{"formula": "Ca9Al2V28O80(H2O)56 (I41/amd, sherwoodite)", "source": "experimental", "unit cell": "a = 28.06 Å, c = 13.56 Å"}
{"formula": "Ni3Ta (polycrystal, tetragonal, phase within multiphase Ni-Al-Ta alloy, dissolves about 2-3 at.% Al)", "source": "experimental", "unit cell": "a = 3.61 Å"}